## Cu2O (p-type)
Lab-measured results
hole mobility: 100 cm²/(V s)

## GaAs0.98Sb0.02 (film, vapour-grown single-crystal epitaxial film, 77 K)
Lab-measured results
hole mobility: 700 cm²/(V s)

## ZnSb
Lab-measured results
hole mobility: 350 cm²/(V s)

## Cu2O (p-type, 298 K)
Lab-measured results
hole mobility: 90 cm²/(V s)

## GaSb (purest material, drift, 300 K)
Lab-measured results
hole mobility: 1000 cm²/(V s)

## ZnTe (F-43m, sphalerite, 298 K)
Lab-measured results
hole mobility: 100 cm²/(V s)

## SiC (β, lightly doped, 300 K)
Lab-measured results
hole mobility: 40 cm²/(V s)

## GaSb (F-43m, zincblende)
Lab-measured results
hole mobility: 1000 cm²/(V s)